| compound | linear thermal expansion coefficient [10⁻⁶/K], lab-measured |
|---|---|
| Ta (Im-3m, bcc, 300 to 1673 K) | 7.3 |
| Al0.2Ga0.8PO4 (powder, low-cristobalite, along a) | 18.8 |
| SiC (alpha, 500 K) | 4.2 |
| PbCl2 (orthorhombic, along c, 298 K) | 17 |
| TiC0.921 (298 to 773 K) | 6.99 |
| Ir0.897Re0.103 (polycrystal, 10 wt% Re, 1282 K) | 7.03 |
| CrSi2 (P6222, C40, 298 to 773 K) | 12 |
| ZrO2 (tetragonal, approximate value, along c) | 15 |
| CaMg0.5AlSi1.5O6 (clinopyroxene, along c, 298 to 973 K) | 7.9 |
| Mn (Im-3m, δ, bcc) | 41.6 |
| S (biaxial crystal, third principal axis) | 71.4 |
| YBa2Cu3O6.92 (along b, 293 K) | 10 |